formula, source, bond length [Å]
"Rb2Sn2O3 (shortest bond at three-coordinate Sn(II), for Sn-O)", measured, 2.04
"Zn(H2O)6Zn3(Re6Se8(CN)6)2(H2O)18 (mean distance, for Zn-N)", measured, 1.962
"PCl5 (in PCl6- octahedron, P(2)-Cl(4), for P-Cl)", measured, 2.04
"SiO2 (amorphous, glass, for Si-O)", measured, 1.62
"WOBr4 (shorter of two W-O distances in oxygen-bridged chains, for W-O)", measured, 1.8
"AgN(CN)2 (Pnma, orthorhombic, longer of two Ag-N bonds, for Ag-N)", measured, 2.14
"PbCuAsO4 (P-1, for As-O)", measured, 1.681
"RuAs2 (Pnnm, marcasite, four of the six metal-anion distances, for Ru-As)", measured, 2.45